Laboratory data

| formula | static permittivity, measured |
|---|---|
| Pb0.45Ca0.55(Fe0.5Nb0.5)0.9Zr0.1O3 (ceramic, at microwave frequency) | 85 |
| BiTaO4 (ceramic, microwave frequency) | 43.5 |
| CaCO3 (R-3c, calcite, along c, 298 K) | 7.6 |
| As2Se3 (amorphous, vitreous, at 36 GHz) | 9.7 |
| Ca2Nb2O7 (constant strain (clamped), along c) | 45 |
| ZrV2O7 (ceramic, above 10 MHz, ceramic with some porosity, 298 K) | 15.8 |
| KBr (Fm-3m, NaCl structure, 75 K) | 4.61 |
| SiO2 (epsilon11, at 94 GHz, in the basal plane, 298 K) | 4.42 |
| TiO2 (along c, 293 K) | 170 |
| BaZr0.25Ti0.75O3 (film, perovskite, zero field, at 7.9 GHz, textured film on LaAlO3, 298 K) | 413 |
| Ca3Nb2O8 (ceramic, at 5.9 GHz) | 38 |
| BN (ceramic) | 3.57 |
| YInO3 (hexagonal, 298 K) | 10 |
| CeTiTaO6 (ceramic, at microwave frequency) | 46 |
| La0.75Mg0.5Nb0.25W0.25O3 (ceramic, perovskite, at microwave frequency) | 25 |
| Ba3NiNb1.75Sb0.25O9 (ceramic, at 5 GHz) | 27 |